compound & method & reflectance [%] \\
\hline
Cu3AsS4 (at 624 nm, enargite, natural mineral, As partly replaced by Sb, least principal value) & experiment & 24.5 \\
NiAs2 (rammelsbergite, polished ore mineral, visible light, rounded) & experiment & 60 \\
Ag (film, at 10000 nm, freshly evaporated mirror coating) & experiment & 98.9 \\
Sb2S3 (at 546 nm, stibnite, greatest principal value) & experiment & 46.8 \\
NiTe2 (P-3m1, at 640 nm, melonite, R2 of bireflectance pair, polished section) & experiment & 63.2 \\
Au (at 413 nm) & experiment & 36.9 \\
Cr (at 600 nm) & experiment & 57 \\
CaCO3 (at 63000 nm, calcite, residual-ray band) & experiment & 12.7 \\
CuFe2S3 (cubanite, white light (3050 K source), relative to pyrite 54.5%, mean over orientations, 298 K) & experiment & 41.2 \\
SnO2 (at 400 nm, cassiterite, mean over natural grains, unpolarised light) & experiment & 12.8 \\
Cu (at 370 nm, native copper, mean, unpolarised) & experiment & 42.4 \\
AsS (realgar, white light (3050 K source), relative to pyrite 54.5%, 298 K) & experiment & 18.5 \\
Pd5Sb2 (at 580 nm, stibiopalladinite, hexagonal, polished section, in air) & experiment & 55.4 \\
Co3S4 (Fd-3m, at 580 nm, linnaeite) & experiment & 44.7 \\
Cs (at 455 nm) & experiment & 44.2 \\
Pt (polished ore mineral, visible light, rounded) & experiment & 70 \\